## KCl (Fm-3m, NaCl structure, adiabatic, 4.2 K)
Experimental results
elastic constant C11: 48.32 GPa

## NH3SO3 (orthorhombic, 293 K)
Experimental results
elastic constant C11: 35.51 GPa

## Cu0.9231Si0.0769
Experimental results
elastic constant C11: 166.4 GPa

## Bi12SiO20
Experimental results
elastic constant C11: 129.8 GPa

## U (α, 298 K)
Experimental results
elastic constant C11: 214.7 GPa

## Ca10(PO4)6F2 (apatite)
Experimental results
elastic constant C11: 139 GPa

## InP (F-43m, film, zinc-blende, epitaxial film about 1 um thick on InP)
Experimental results
elastic constant C11: 101 GPa

## RbBr
Experimental results
elastic constant C11: 31.5 GPa

## Ba8Ga16Ge30 (298 K)
Experimental results
elastic constant C11: 110 GPa

## Li (78 K)
Experimental results
elastic constant C11: 14.76 GPa

## Al (Fm-3m, fcc, 298 K)
Experimental results
elastic constant C11: 108.2 GPa

## Mg (298 K)
Experimental results
elastic constant C11: 59.7 GPa

## InP (zincblende, 300 K)
Experimental results
elastic constant C11: 101.1 GPa

## ZnSe (F-43m, zincblende, 298 K)
Experimental results
elastic constant C11: 90 GPa

## Th (280 K)
Experimental results
elastic constant C11: 75.6 GPa

## Mg (adiabatic, 298 K)
Experimental results
elastic constant C11: 58.5 GPa

## Zn
Experimental results
elastic constant C11: 158.35 GPa

## MgO (Fm-3m, rock-salt)
Experimental results
elastic constant C11: 289 GPa

## Ne (fcc, 24 K)
Experimental results
elastic constant C11: 1.21 GPa

## AlPO4 (berlinite)
Experimental results
elastic constant C11: 67 GPa

## Fe (Im-3m, bcc, paramagnetic, above Curie point, 1173 K)
Experimental results
elastic constant C11: 148.8 GPa

## MgF2 (P42/mnm, sellaite)
Experimental results
elastic constant C11: 140.2 GPa

## W (80 K)
Experimental results
elastic constant C11: 532.52 GPa

## SiO2 (β-quartz, 850 K)
Experimental results
elastic constant C11: 116 GPa

## Fe0.951Si0.049 (adiabatic, 298 K)
Experimental results
elastic constant C11: 219.8 GPa

## ZrC0.94 (given for compositions ZrC0.94 to ZrC0.89, 298 K)
Experimental results
elastic constant C11: 472 GPa

## LiH (7Li isotope, adiabatic, 298 K)
Experimental results
elastic constant C11: 63.7 GPa

## Lu (P63/mmc, hcp, adiabatic, 300 K)
Experimental results
elastic constant C11: 86.23 GPa

## Kr (solid, 115 K)
Experimental results
elastic constant C11: 2.85 GPa

## Al (Fm-3m, fcc, extrapolated to 0 K, 0 K)
Experimental results
elastic constant C11: 114.3 GPa

## AgCl (Fm-3m, rock-salt, 300 K)
Experimental results
elastic constant C11: 59.2 GPa

## Th (Fm-3m, α, fcc, 80 K)
Experimental results
elastic constant C11: 80.3 GPa